Reported measurements

- Al2O3 (R-3c, along [11-20], 300 K): longitudinal speed of sound (experimental) 10.92 km/s